K2Mg6(Al2Si6O20)F4 (at 589 nm, fluorophlogopite, least principal value) | measured | refractive index 1.522
LiF (visible spectrum) | measured | refractive index 1.39
As2S3 (amorphous, near infrared transmission peak) | measured | refractive index 2.4
Gd2Ge2O7 (at 589 nm, least principal value) | measured | refractive index 1.906
Pt(NH3)2ClNO2 (at 589 nm, middle principal value) | measured | refractive index 1.786
K2S5O6(H2O)1.5 (Pbcn, at 589 nm, orthorhombic, middle principal value) | measured | refractive index 1.63
NaCl (rock salt, visible light) | measured | refractive index 1.54
LiYF4 (at 1053 nm) | measured | refractive index 1.448
BaNa4Ti2B2Si10O30 (C2/m, at 589 nm, leucosphenite, greatest principal value) | measured | refractive index 1.688
K0.039Na0.745Ca0.216Al1.216Si2.784O8 (at 589 nm, plagioclase, heat-treated, after heat treatment, greatest principal value) | measured | refractive index 1.5459
ZrO2 (film, average over film preparations) | measured | refractive index 2
KMgSO4Cl(H2O)3 (at 589 nm, kainite, least principal value) | measured | refractive index 1.494
ThO2 (film, at 2200 nm, listed at 523 K, probably substrate temperature) | measured | refractive index 1.86
SrCO3 (at 589 nm, strontianite, middle principal value) | measured | refractive index 1.667
Li2SO4(H2O) (at 1709 nm, greatest principal value, 298 K) | measured | refractive index 1.4676
UO2CO3(H2O)2 (at 589 nm, joliotite, middle principal value) | measured | refractive index 1.636